Laboratory data

Experiment gives Ge (diamond, 298 K) a standard entropy of 31.1 J/(mol K).
Experiment gives Cu4As2S5 (298 K) a standard entropy of 395 J/(mol K).